compound & method & bond length [Å] \\
\hline
ReCl3 (in-plane Cl, inter-cluster bridging, for Re-Cl) & experiment & 2.7 \\
SbOPO4 (C2/c, for P-O) & experiment & 1.5 \\
RhS2 (pyrite, for Rh-S) & experiment & 2.3 \\
Al4K12As8 (P-1, in dimeric anions, longer bond, for Al-As) & experiment & 2.4 \\
K2Pt(CN)4Br0.30(H2O)3 (Pt-Pt spacing along chain, for Pt-Pt) & experiment & 2.9 \\
K2PtCl4 (P4/mmm, K2PtCl4 type, for K-Cl, 120 K) & experiment & 3.2 \\
Fe4Si2Zr (P42/mnm, for Fe-Si) & experiment & 2.3 \\
Se (grey, hexagonal, for Se-Se) & experiment & 2.4 \\
Gd2(MoO4)3 (β, orthorhombic ferroelectric, average over GdO7 polyhedra, for Gd-O) & experiment & 2.3 \\
Ce6O4(OH)4(SO4)6 (I4/m, mean distance, for Ce-O) & experiment & 2.3 \\
CoSO4 (Cmcm, β, shorter of two distances, for Co-O) & experiment & 2 \\
Co (for coordination number 12, for Co-Co) & experiment & 2.5 \\
Sn2F3BF4 (Sn1 site, shortest of three bonds, for Sn-F) & experiment & 2.1 \\
Cr(NH3)3(O2)2 (Pnma, orthorhombic, shorter of two, Cr in 4-fold position, for Cr-O) & experiment & 1.9 \\
NaI(H2O)2 (P-1, shortest Na-I, for Na-I) & experiment & 3.2 \\
As4S4 (mP32, molecular solid, for As-As) & experiment & 2.6 \\
Fe40Ni40P20 (amorphous, for P-Fe) & experiment & 2.3 \\
EuB6 (Pm-3m, within B6 octahedron, for B-B) & experiment & 1.8 \\
Na4NpO5 (α, cubic, for Np-O) & experiment & 2.4 \\
PtBi2 (h1, pyrite type, for Pt-Bi, 298 K) & experiment & 2.8 \\
Na8Al6Si6O24I2 (sodalite, for Na-O) & experiment & 2.4 \\
Zn2Mo3O8 (within Mo3 cluster, for Mo-Mo) & experiment & 2.5 \\
Cs3Nb2I9 (Cs3Cr2Cl9 type, metal-metal distance within Nb2X9 dimer, for Nb-Nb) & experiment & 3 \\
NaCl (cation-anion distance, half the cubic cell edge, for Na-Cl) & experiment & 2.8 \\
KFeS2 (mC16, for K-S) & experiment & 3.3 \\
Tb2O3 (for Tb-O) & experiment & 2.3 \\
CuFe2(SO4)4(H2O)6 (P21/c, ransomite, shortest Cu-O, to water oxygen, for Cu-O) & experiment & 2 \\
ErBO3 (C2/c, π, pseudowollastonite type, mean of eight bonds, Er2 site, for Er-O, 293 K) & experiment & 2.4 \\
AlTh2 (I4/mcm, CuAl2 type (C16), for Th-Th) & experiment & 3.5 \\
GeO2 (sixfold-coordinated Ge, for Ge-O) & experiment & 1.9 \\
Li2PdO2 (Immm, Li2CuO2 type, shorter of two distances, for Li-O) & experiment & 1.9 \\
NaN3 (β, body-centred rhombohedral, within azide ion, for N-N) & experiment & 1.2 \\